Measured properties

Researchers measured KCl0.2Br0.8 (elastic) and found that its Debye temperature is 179 K. When Cu (Fm-3m, fcc, from zero-point energy of measured phonon spectrum, not from specific heat, 298 K) is measured, the Debye temperature is 313 K. When CsCl (Pm-3m, CsCl type, diffraction) is measured, the Debye temperature is 151 K. When Rb (from data near half the Debye temperature, calorimetric) is measured, the Debye temperature is 60 K. When Rh (at T about half the Debye temperature, calorimetric) is measured, the Debye temperature is 350 K. When Zn (from specific heat between 1/3 and 2/3 of theta, calorimetric) is measured, the Debye temperature is 240 K. Researchers measured Ga (low-temperature limit, calorimetric) and found that its Debye temperature is 320 K. Researchers measured H (solid, ortho-hydrogen, at T about half the Debye temperature, calorimetric) and found that its Debye temperature is 105 K. Researchers measured Cu2O (from Debye-Waller factor, using heavy-atom mass only, diffraction, 298 K) and found that its Debye temperature is 182 K. Researchers measured Mn (from low-temperature T^3 heat capacity, calorimetric) and found that its Debye temperature is 410 K. Researchers measured Al2O3 (R-3c, sapphire, approximate value) and found that its Debye temperature is 980 K. When Pt (Debye fit where heat capacity is half the Dulong-Petit value, calorimetric) is measured, the Debye temperature is 230 K. Researchers measured RbI and found that its Debye temperature is 115 K. When Rh (low-temperature value) is measured, the Debye temperature is 480 K. When Ir (mostly from low-temperature calorimetry) is measured, the Debye temperature is 420 K. When Rh (from 1.4 to 4.2 K data, calorimetric) is measured, the Debye temperature is 528.6 K. When Mn (cubic, low-temperature limit, calorimetric, 0 K) is measured, the Debye temperature is 390 K. When Ca (α, fcc, 0 K) is measured, the Debye temperature is 234 K. Researchers measured InSb (F-43m, polycrystal, zincblende, calorimetric, 110 K) and found that its Debye temperature is 241 K. When RbI is measured, the Debye temperature is 107.9 K. Researchers measured FeSe2 (near 0 K, from T^3 law, calorimetric) and found that its Debye temperature is 366 K. When Cu (Fm-3m, fcc) is measured, the Debye temperature is 343 K. When Ge (Fd-3m) is measured, the Debye temperature is 380 K. Researchers measured Sr8Ga16Ge30 (calorimetric) and found that its Debye temperature is 288 K.